{"formula": "HoInAu (P-62m, powder, Fe2P type)", "source": "measured", "unit cell": "a = 7.68 Å"}
{"formula": "Hf2Si (I4/mcm, CuAl2 type)", "source": "measured", "unit cell": "a = 6.48 Å, c = 5.21 Å"}
{"formula": "PbTeO3 (matthiasweilite, triclinic)", "source": "measured", "unit cell": "a = 7.026 Å, b = 10.634 Å, c = 11.996 Å"}
{"formula": "Fe0.94Ru0.06 (Im-3m, cI2)", "source": "measured", "unit cell": "a = 2.883 Å"}
{"formula": "Li3AlF6 (β (β-Li3VF6 type))", "source": "measured", "unit cell": "a = 14.23 Å, b = 8.14 Å, c = 9.88 Å"}
{"formula": "SiC (R3m, 57R)", "source": "measured", "unit cell": "a = 3.078 Å"}
{"formula": "EuNi12B6 (R-3m, SrNi12B6 type)", "source": "measured", "unit cell": "a = 9.551 Å, c = 7.408 Å"}
{"formula": "Y3Si5 (P6/mmm, AlB2 type, hexagonal)", "source": "measured", "unit cell": "a = 3.849 Å, c = 4.147 Å"}
{"formula": "PdSe2 (orthorhombic, deformed pyrite type)", "source": "measured", "unit cell": "b = 5.866 Å"}
{"formula": "FePt (tP4)", "source": "measured", "unit cell": "a = 3.85 Å"}
{"formula": "KV2F6 (tetragonal tungsten bronze type)", "source": "measured", "unit cell": "a = 12.61 Å, c = 3.93 Å"}
{"formula": "LaAlO3 (perovskite, pseudocubic cell)", "source": "measured", "unit cell": "a = 3.792 Å"}
{"formula": "K0.15TiS2 (powder)", "source": "measured", "unit cell": "a = 3.41 Å, c = 41.1 Å"}
{"formula": "NiAsS (gersdorffite)", "source": "measured", "unit cell": "a = 5.68 Å"}
{"formula": "PH3 (cubic, molecular centres on fcc sites, 138 K)", "source": "measured", "unit cell": "a = 6.31 Å"}
{"formula": "Sm (R-3m, α, hexagonal axes, 298 K)", "source": "measured", "unit cell": "a = 3.629 Å, c = 26.207 Å"}
{"formula": "Ba3NdRu2O9 (P63/mmc, hexagonal BaTiO3 type)", "source": "measured", "unit cell": "a = 5.928 Å, c = 14.74 Å"}
{"formula": "Ba(Sc0.5Re0.5)O3 ((NH4)3FeF6 type)", "source": "measured", "unit cell": "a = 8.163 Å"}
{"formula": "MgAl2(PO4)2(OH)2 (lazulite)", "source": "measured", "unit cell": "b = 7.257 Å"}
{"formula": "Y3Fe5O12 (Ia-3d, garnet, undoped)", "source": "measured", "unit cell": "a = 12.38 Å"}
{"formula": "CrCl3 (AlCl3 type)", "source": "measured", "unit cell": "a = 5.953 Å"}
{"formula": "PrN (Fm-3m, NaCl type)", "source": "measured", "unit cell": "a = 5.155 Å"}
{"formula": "CuSO4(H2O)5 (chalcanthite, 298 K)", "source": "measured", "unit cell": "a = 6.104 Å, b = 10.72 Å, c = 5.949 Å"}
{"formula": "GdCo5", "source": "measured", "unit cell": "a = 4.976 Å, c = 3.973 Å"}